Values from experiment

Experiment gives Ni (99.98% Ni) a Curie temperature of 626 K. Experiments find that Pr0.5Sr0.5MnO3 (made by ball milling, 4 h milled) has a Curie temperature of 250 K. Experiment gives Sr2FeReO6 (tetragonal double perovskite, ferrimagnetic) a Curie temperature of 410 K. Experiments find that Ca2CrReO6 (P21/c, double perovskite, 86.3% B-site order) has a Curie temperature of 360 K. Experiment gives GdFe5Al7 a Curie temperature of 268 K. Experiments find that GdMnSi (P4/nmm, PbFCl type) has a Curie temperature of 320 K. Experiment gives PtMnSn (F-43m, C1b) a Curie temperature of 330 K. Experiment gives Fe3O4 (magnetite) a Curie temperature of 869 K. Experiments find that Gd4Sb3 (I-43d, anti-Th3P4 type) has a Curie temperature of 260 K. Experiments find that CrS1.19 (P63/mmc, NiAs type) has a Curie temperature of 305 K. Experiments find that Y3Fe5O12 (Ia-3d, garnet) has a Curie temperature of 552 K. Experiments find that HoCu0.2Fe0.8O2.8F0.2 has a Curie temperature of 640 K. Experiment gives Er3Ni7B2 (P63/mmc) a Curie temperature of 7 K. Experiments find that Mn0.75Mg0.25Fe2O4 (polycrystal) has a Curie temperature of 623 K. Experiments find that Er (ferromagnetic to antiferromagnetic) has a Curie temperature of 20 K. Experiments find that Rh2MnIn (B2, approximate) has a Curie temperature of 105 K. Experiments find that Ho (P63/mmc, cph, to conical ferromagnetic state) has a Curie temperature of 20 K. Experiment gives Fe74Si26 a Curie temperature of 825 K. Experiment gives Fe2P a Curie temperature of 225 K. Experiment gives BaCoFe6O11 (Y-type hexaferrite) a Curie temperature of 610 K. Experiment gives Co2FeGa a Curie temperature of 1090 K. Experiment gives Fe3Si (Fm-3m, DO3) a Curie temperature of 823 K. Experiment gives CrBe12 (I4/mmm, Mn12Th type) a Curie temperature of 50 K. Experiments find that LuFe2O4 has a Curie temperature of 240 K. Experiment gives CoAl0.2Fe1.8O4 (Fd-3m, spinel, ferrimagnetic Néel temperature) a Curie temperature of 758 K. Experiment gives CrBr3 (R-3) a Curie temperature of 36 K. Experiment gives HoFe11Ti (I4/mmm, ThMn12 type) a Curie temperature of 530 K. Experiment gives Gd5Si2Ge2 (first-order transition with structural change) a Curie temperature of 272 K. Experiments find that Ni2MnGa (composition close to stoichiometric) has a Curie temperature of 385 K. Experiments find that HoMo6S8 has a Curie temperature of 0.67 K. Experiment gives NdGdFe16CoN2.8 (R-3m, powder, Th2Zn17 type) a Curie temperature of 803 K. Experiment gives FeGe (P213, ε (cubic), onset of helimagnetic order) a Curie temperature of 278 K.